Laboratory data

[measured] GaP (to metallic high-pressure phase, under shock loading normal to (221)): transition pressure = 22.9 GPa
[measured] SrGeO3 (CaSiO3 type, to CaTiO3 (perovskite) type, 1223 K): transition pressure = 5 GPa